Values from experiment

composition, source, unit cell
"VO1.96F0.04 (P42/mnm, rutile)", experimental, "a = 4.55 Å, c = 2.85 Å"
NdVO3 (GdFeO3 type), experimental, "a = 5.44 Å, b = 5.59 Å, c = 7.73 Å"
FeO(OH) (lepidocrocite), experimental, "a = 12.4 Å, b = 3.87 Å, c = 3.06 Å"
K2TiF6 (trigonal), experimental, "a = 5.71 Å, c = 4.65 Å"
K2(VO)2(P4O13), experimental, "a = 22.18 Å, b = 11.56 Å, c = 9.95 Å"
UAl4 (UAl4 type), experimental, "a = 4.41 Å, b = 6.27 Å, c = 13.71 Å"
"Na2UF6 (β2, hexagonal)", experimental, "a = 5.94 Å, c = 3.74 Å"
Co (fcc), experimental, a = 3.56 Å
"Tl0.5Pb0.5Sr2Ca2Cu3O9 (Tl-1223, nominal; listed as Tl0.58Pb0.38Sr1.9Ca2.1Cu3O9)", experimental, "a = 3.81 Å, c = 15.27 Å"
BiCoO3 (tetragonal), experimental, "a = 3.72 Å, c = 4.72 Å"
HfNbTaTiZr (bcc), experimental, a = 3.4 Å
"W5Si3 (I4/mcm, W5Si3 type)", experimental, "a = 9.6 Å, c = 4.97 Å"